Values from experiment

Li13Sn5 (relative to BaSnO3, both 2d sites, for Sn, 298 K) was studied experimentally, and its isomer shift equals 2.07 mm/s.
As measured, Gd3In (dilute 119Sn impurity in host; relative to room-temperature CaSnO3 source, for Sn, 5 K) is found to have an isomer shift of 1.93 mm/s.
Fe3(PO4)2(H2O)8 (vivianite, Fe2+ at M1 site, relative to room-temperature alpha-Fe, for Fe) was studied experimentally, and its isomer shift equals 1.24 mm/s.
As measured, Na2Mn(IO3)6 (127I, relative to ZnTe, for I) is found to have an isomer shift of -0.55 mm/s.
CoFeF5(H2O)7 (Fe3+ in FeF5(OH2) octahedra, relative to metallic iron at RT, for Fe, 293 K) was studied experimentally, and its isomer shift equals 0.44 mm/s.
As measured, Rb2FeF5 (powder, relative to iron metal at room temperature, for Fe, 77 K) is found to have an isomer shift of 0.53 mm/s.
AuLu (against Pt source, for Au, 4.2 K) was studied experimentally, and its isomer shift equals 6.66 mm/s.
Fe3C (cementite, relative to Fe; single-field fit, for Fe) was studied experimentally, and its isomer shift equals 0.29 mm/s.
SnWO4 (alpha, against BaSnO3 at room temperature, for Sn, 77 K) was studied experimentally, and its isomer shift equals 3.48 mm/s.
As measured, H3Fe(CN)6 (relative to iron metal, for Fe, 80 K) is found to have an isomer shift of -0.117 mm/s.
As measured, LiFePO4 (triphylite, Fe2+ at Fe site, natural sample with 93% area, relative to room-temperature alpha-Fe, for Fe) is found to have an isomer shift of 1.22 mm/s.
Eu2(MoO4)3 (against Eu2O3, for Eu, 298 K) was studied experimentally, and its isomer shift equals -0.46 mm/s.
NaTaO3 (relative to 181W in single-crystal W source, for Ta, 298 K) was studied experimentally, and its isomer shift equals -13.26 mm/s.
As measured, Pt (dilute 181Ta impurity in host metal (181W source), relative to Ta metal absorber, for Ta, 298 K) is found to have an isomer shift of 2.66 mm/s.
As measured, GaP (vs CuI; dilute 129I impurity from implanted 129mTe, as-implanted non-substitutional site, for I, 4.2 K) is found to have an isomer shift of -0.86 mm/s.
As measured, YbSO4 (against TmAl2, 170Yb, for Yb) is found to have an isomer shift of -0.42 mm/s.